Experimental results

| composition | unit cell, experimental |
|---|---|
| Mg(NH3)6Br2 (Fm-3m, K2PtCl6 type) | a = 10.47 Å |
| SnTe3O8 (cubic) | a = 11.144 Å |
| BaFI (P4/nmm, PbFCl type) | c = 7.96 Å |
| ErBa2Cu3O7 (orthorhombic 123) | a = 3.832 Å |
| Al11CuTi4 (high-temperature tetragonal) | a = 3.917 Å, c = 16.524 Å |
| Tl0.5Pb0.5Sr2CaCu2O7 | a = 3.795 Å |
| NaCs2Co(NO2)6 (J2_1 or related structure) | a = 10.7 Å |
| Cu2HgSnS4 (I-42m, stannite, 300 K) | a = 5.566 Å, c = 10.88 Å |
| Na0.74TiSe2 | a = 3.62 Å |
| Ba0.5Ca0.4Sr0.1TiO3 (ceramic, cubic, 298 K) | a = 3.933 Å |
| Cu2GeTe3 (tetragonal) | c = 5.926 Å |
| LaRuBN (tetragonal, synthesized at 2 GPa) | a = 3.765 Å, c = 7.951 Å |
| Na (Im-3m, bcc, 293 K) | a = 4.281 Å |
| NiSi2 (cF12) | a = 5.4 Å |
| BeCu (γ cP2) | a = 2.71 Å |
| LaCu5 (P6/mmm, CaCu5 type) | a = 5.169 Å |
| LiMnO2 (layered monoclinic) | a = 5.439 Å, b = 2.809 Å, c = 5.388 Å |
| Si0.5Ge0.5 (300 K) | a = 5.54 Å |
| Tl2Cu8.7Sb2S4 (rohaite) | a = 7.6 Å, b = 3.8 Å, c = 20.99 Å |
| MnO2 (ramsdellite) | c = 2.85 Å |
| SrO (Fm-3m, rock salt) | a = 5.15 Å |
| CaZrO3 (orthorhombic perovskite) | a = 5.587 Å, b = 8.008 Å, c = 5.758 Å |
| Na6(Sb12O18)(SbS3)2Na1.2(OH)1.2(H2O)4.8 (P63, cetineite type) | a = 14.152 Å, c = 5.576 Å |
| VAl3 (I4/mmm, D0_22, face-centred tetragonal cell) | a = 5.33 Å, c = 8.31 Å |
| NH4BF4 (barberiite) | a = 9.062 Å, b = 5.673 Å, c = 7.267 Å |
| Mg1.5Fe0.5Si2O6 (orthopyroxene) | a = 18.275 Å, b = 8.873 Å, c = 5.199 Å |
| UB12 (Fm-3m, UB12 type) | a = 7.472 Å |
| Ra (Im-3m, bcc) | a = 5.15 Å |
| Ru (P63/mmc, hcp, 298 K) | a = 2.69 Å |
| TiSbCo (F-43m, MgAgAs type (half-Heusler)) | a = 5.872 Å |
| YBa2Cu3O7 (film, 300 nm c-axis film on (100) SrTiO3) | c = 11.689 Å |
| K3MoF6 (Fm-3m, (NH4)3FeF6 type) | a = 8.784 Å |